Reported measurements

## Ge ((100) face, n-type, control sample without dopant implantation, with NiGe)
Measured results
Schottky barrier for electrons: 0.52 eV

## GaAs ((100) face, n-type, with Tb)
Measured results
Schottky barrier for electrons: 0.84 eV

## GaAs (n-type, sulfur-passivated surface, ideality factor 1.01, stable to 350 C anneal, with RuO2)
Measured results
Schottky barrier for electrons: 0.84 eV

## Ge (n-type, highest reported value, with Ag, 300 K)
Measured results
Schottky barrier for electrons: 0.54 eV

## GaAs (n-type, with Ag)
Measured results
Schottky barrier for electrons: 0.88 eV

## Ga2O3 (C2/m, β, approximate, Schottky diode, with PdCoO2)
Measured results
Schottky barrier for electrons: 1.8 eV

## CdS (n-type, in hydrogen atmosphere, with Ru)
Measured results
Schottky barrier for electrons: 0.75 eV

## GaAs ((110) face, n-type, atomically clean surface, with W, 300 K)
Measured results
Schottky barrier for electrons: 0.77 eV

## InSb (n-type, with Ag, 77 K)
Measured results
Schottky barrier for electrons: 0.17 eV

## GaAs ((110) face, n-type, native interface, with Sm)
Measured results
Schottky barrier for electrons: 0.63 eV

## Si (n-type, approximate, with PtSi)
Measured results
Schottky barrier for electrons: 0.85 eV

## Si (n-type, unannealed contact, flat-band barrier, with Cr, 298 K)
Measured results
Schottky barrier for electrons: 0.74 eV